Experimental results

In the laboratory, SrCl2 (923 to 1053 K) shows an activation energy of ionic conduction of 3.2 eV.

According to lab measurements, LiHf2(PO4)3 (rhombohedral NASICON, total conductivity, approximate value, for Li) has an activation energy of ionic conduction of 0.45 eV.

According to lab measurements, Al2O3 (R-3c, α (corundum), along c) has an activation energy of ionic conduction of 4.84 eV.

In the laboratory, PbF2 (Fm-3m, fluorite, extrinsic, for F) shows an activation energy of ionic conduction of 0.32 eV.

According to lab measurements, NaCl (intrinsic, OH-doped crystal, for Na) has an activation energy of ionic conduction of 1.83 eV.

According to lab measurements, La1.85Sr0.15CuO4 (ceramic, tetragonal, bulk, from log σT, for O) has an activation energy of ionic conduction of 1.27 eV.

According to lab measurements, LiI (high-temperature range, from ln(sigma) vs 1/T, 523 to 623 K) has an activation energy of ionic conduction of 0.92033 eV.

According to lab measurements, Ag2HgI4 (α, 323 to 366.4 K) has an activation energy of ionic conduction of 0.3705 eV.

According to lab measurements, NH4Br (powder, solid, from fit of sigma, 343 to 423 K) has an activation energy of ionic conduction of 0.83 eV.

According to lab measurements, NaI (high-temperature term of two-term fit) has an activation energy of ionic conduction of 1.46 eV.

According to lab measurements, LiCl (for Li, 753 to 843 K) has an activation energy of ionic conduction of 1.47 eV.

In the laboratory, RbAg4I5 (polycrystal, from sigma T fit, 293 to 493 K) shows an activation energy of ionic conduction of 0.14 eV.

In the laboratory, Y0.05Mo0.05Er0.10Bi0.80O1.575 (Fm-3m, ceramic, cubic fluorite, high-temperature range, for O, 873 to 1073 K) shows an activation energy of ionic conduction of 0.6353 eV.

In the laboratory, Ce0.76Pr0.08Sm0.08Gd0.08O2 (ceramic, electrical conductivity, oxygen-deficient O2-delta, for O) shows an activation energy of ionic conduction of 0.56 eV.

According to lab measurements, NaCl (high-temperature conduction part of loss at 1 kHz, for Na) has an activation energy of ionic conduction of 0.84 eV.

According to lab measurements, KI (intrinsic, cation vacancies, for K) has an activation energy of ionic conduction of 1.5 eV.

According to lab measurements, Ce0.8Dy0.2O1.9 (ceramic, total conductivity, for O) has an activation energy of ionic conduction of 1.1 eV.

According to lab measurements, NaF (intrinsic, for Na) has an activation energy of ionic conduction of 2.25 eV.

According to lab measurements, Ce0.8Sm0.16Sr0.04O1.88 (ceramic, total conductivity in air, oxygen content nominal, for O, 873 to 1173 K) has an activation energy of ionic conduction of 0.79 eV.

In the laboratory, (H3O)1.66Mg0.66Al10.34O17 (β-alumina, ion rich, y about 0.66, for H, 298 to 673 K) shows an activation energy of ionic conduction of 0.15 eV.

In the laboratory, LiNbO3 (protonic, congruent, undoped, for H) shows an activation energy of ionic conduction of 1.1 eV.

In the laboratory, Gd0.2Ce0.8O1.9 (Fm-3m, ceramic, fluorite, high-temperature range, for O) shows an activation energy of ionic conduction of 0.78 eV.

In the laboratory, Ce0.9Sm0.1O1.95 (Fm-3m, fluorite, for O) shows an activation energy of ionic conduction of 0.66 eV.

According to lab measurements, Zr0.97Y0.06O2.03 (ceramic, tetragonal, 3 mol% Y2O3, for O) has an activation energy of ionic conduction of 0.98 eV.

In the laboratory, Li3PS4 (monoclinic, glass-ceramic, for Li) shows an activation energy of ionic conduction of 0.23 eV.

According to lab measurements, LiF (intrinsic) has an activation energy of ionic conduction of 2.2 eV.

According to lab measurements, Mg(OH)2 (protonic, anomalous region II just before dehydration, H2-saturated Pd electrodes, for H) has an activation energy of ionic conduction of 2.1 eV.

According to lab measurements, NH4H2PO4 (undoped, for H) has an activation energy of ionic conduction of 0.61 eV.

According to lab measurements, Mg0.35(Zr0.85Nb0.15)2(PO4)3 (for Mg) has an activation energy of ionic conduction of 1.18 eV.

In the laboratory, Pb(Zn0.333Nb0.667)0.5(Zr0.47Ti0.53)0.5O3 (ceramic, perovskite, high-temperature region, oxygen vacancy migration, unannealed, for O) shows an activation energy of ionic conduction of 1.04 eV.

In the laboratory, La9YbSi6O27 (P63/m, ceramic, apatite, total conductivity, from Arrhenius plot of sigma T, for O) shows an activation energy of ionic conduction of 0.98 eV.

In the laboratory, EuF2 (Fm-3m, fluorite, extrinsic, for F) shows an activation energy of ionic conduction of 0.16 eV.